According to lab measurements, Ga2O3 (C2/m, β, in ambient air, approximate) has a melting point of 1790 °C.
According to lab measurements, CoCl2(H2O)6 has a melting point of 54 °C.
In the laboratory, Ta2O5 (C2, H (α), monoclinic) shows a melting point of 1870 °C.
According to lab measurements, Hg2F2 (I4/mmm) has a melting point of 570 °C.